Measured properties

Q: What Young's modulus has been measured for LiSrAlF6 (Cr-doped laser crystal)?
A: 100 GPa.

Task: give the experimental result for Mg (isotropic aggregate, 293 K).
Answer: Young's modulus 45 GPa

Q: What Young's modulus has been measured for SiC (polycrystal, CVD)?
A: 380 GPa.

Task: give the experimental result for B (fibre, along its axis).
Answer: Young's modulus 400 GPa

Task: give the experimental result for Ni (soft temper, typical value, 293 K).
Answer: Young's modulus 200 GPa

Q: What Young's modulus has been measured for BeO (ceramic, α, 99.5% BeO ceramic)?
A: 386 GPa.

Q: What Young's modulus has been measured for Al2O3 (ceramic, hot-pressed)?
A: 400 GPa.

Q: What Young's modulus has been measured for Te (A8)?
A: 47 GPa.

Q: What Young's modulus has been measured for Ge (along [100], 300 K)?
A: 104 GPa.

Q: What Young's modulus has been measured for Al (annealed, 298 K)?
A: 69 GPa.

Task: give the experimental result for Zr (commercial purity, 298 K).
Answer: Young's modulus 95 GPa

Q: What Young's modulus has been measured for SiO2 (amorphous, film, thermal wet growth)?
A: 57 GPa.